Reported measurements

| compound | density [kg/m³], experimental |
|---|---|
| GaPO4 (alpha-quartz type, 298 K) | 3570 |
| Sn (293 K) | 7304 |
| La3Ga5SiO14 (langasite) | 5743 |
| SiC (high purity, 293 K) | 3160 |